Laboratory data

composition & method & density [g/cm³] \\
\hline
La0.7Ca0.3MnO3 (powder, orthorhombic perovskite) & experiment & 6.11 \\
PbS (Fm-3m, galena, approximate specific gravity of mineral) & experiment & 7.5 \\
Be & experiment & 1.844 \\
FeB (orthorhombic) & experiment & 6.7 \\
Eu3S4 (I-43d, Th3P4 type) & experiment & 6.27 \\
W5Si3 & experiment & 14.5 \\
BaCO3 (witherite) & experiment & 4.29 \\
PbU4O13(H2O)4 (Cmc21, fourmarierite, measured specific gravity) & experiment & 5.74 \\
CaAl2Si3O10(H2O)3 (scolectite) & experiment & 2.24 \\
Pb9As4S15 (R3m, gratonite, calculated from cell) & experiment & 6.17 \\
CaB6 & experiment & 2.46 \\
InAs (zinc blende) & experiment & 5.58 \\
PbO2 (scrutinyite) & experiment & 9.87 \\
Na4Al3Si3O12Cl (sodalite) & experiment & 2.29 \\
Dy2Zr2O7 (ceramic, fluorite, theoretical density) & experiment & 7.273 \\
CaAl4O7 (α, monoclinic) & experiment & 2.9 \\
Os (listed as specific gravity) & experiment & 22.57 \\
Ta (monofilament) & experiment & 16.88 \\
Na2PtI6(H2O)6 (monoclinic) & experiment & 3.707 \\
InBr2 (298 K) & experiment & 4.22 \\
Ir (Fm-3m, fcc, 293 K) & experiment & 22.5 \\
CaSO4(H2O)2 (gypsum, massive gypsum (alabaster), given as specific gravity) & experiment & 2.32 \\
NiO (bunsenite) & experiment & 6.7 \\
Pb2Sb2S5 & experiment & 5.62 \\